Reported measurements

Q: What unit cell has been measured for Pb3Ge(OH)6(SO4)2(H2O)3 (P-62c, fleischerite)?
A: a = 8.867 Å, c = 10.875 Å.

Task: give the experimental result for BaFe2As2 (orthorhombic, low-temperature phase, below about 136 K).
Answer: unit cell a = 5.615 Å, b = 5.574 Å, c = 12.945 Å

Task: give the experimental result for Cu2CoSnS4 (tetragonal).
Answer: unit cell a = 5.399 Å

Task: give the experimental result for Ho2S3 (δ).
Answer: unit cell c = 10.128 Å

Task: give the experimental result for Nb3Ga (Pm-3n, A15).
Answer: unit cell a = 5.172 Å

Task: give the experimental result for Zr2InC (P63/mmc).
Answer: unit cell a = 3.34 Å, c = 14.91 Å

Task: give the experimental result for BaWO4 (I41/a, scheelite).
Answer: unit cell a = 5.64 Å, c = 12.7 Å

Task: give the experimental result for Gd (P63/mmc, hcp, 298 K).
Answer: unit cell a = 3.64 Å, c = 5.78 Å

Q: What unit cell has been measured for Bi0.5Sb1.5Te3 (R-3m, powder, rhombohedral, ball-milled then vacuum melted)?
A: a = 4.295 Å, c = 30.477 Å.

Task: give the experimental result for TaAl3 (I4/mmm, TiAl3 type (D0_22), face-centred F4/mmm cell).
Answer: unit cell a = 5.42 Å, c = 8.54 Å

Task: give the experimental result for WC.
Answer: unit cell a = 2.898 Å, c = 2.827 Å

Q: What unit cell has been measured for Cu3.04Mg0.96(OH)6Cl2 (R-3m, Mg-herbertsmithite, 100 K)?
A: a = 6.834 Å, c = 13.965 Å.

Q: What unit cell has been measured for NbC0.85 (δ (fcc carbide))?
A: a = 4.462 Å.

Task: give the experimental result for ErPt3 (Pm-3m, ordered Cu3Au type).
Answer: unit cell a = 4.05 Å

Task: give the experimental result for Y3Fe4.3Zn0.7O11.3F0.7 (Ia-3d, garnet).
Answer: unit cell a = 12.358 Å

Q: What unit cell has been measured for Cr0.975Mo0.025 (polycrystal, 4.5 wt% Mo, 293 K)?
A: a = 2.893 Å.

Task: give the experimental result for MoC0.42 (β-Mo2C, hexagonal L3', carbon disordered).
Answer: unit cell a = 2.995 Å, c = 4.73 Å

Q: What unit cell has been measured for ZnS (6H)?
A: a = 3.821 Å, c = 18.73 Å.

Task: give the experimental result for Ca8Na2.1K0.9Al19Si35O108(H2O)50 (R-3m, levyne).
Answer: unit cell a = 13.338 Å, c = 23.014 Å

Task: give the experimental result for PbTiO3 (film, tetragonal perovskite, sol-gel film on (110) sapphire).
Answer: unit cell a = 3.94 Å, c = 4.08 Å

Task: give the experimental result for Au3Tm3Sb4 (I-43d, Au3Y3Sb4 type).
Answer: unit cell a = 9.752 Å

Task: give the experimental result for C21CrCl3 (stage 2 graphite intercalation compound, c-axis identity period (layer repeat)).
Answer: unit cell c = 12.8 Å

Q: What unit cell has been measured for SrMoO4 (I41/a, powder, scheelite, 923 K)?
A: a = 5.43 Å, c = 12.186 Å.

Task: give the experimental result for AmPO4 (monoclinic).
Answer: unit cell a = 6.73 Å, b = 6.93 Å, c = 6.41 Å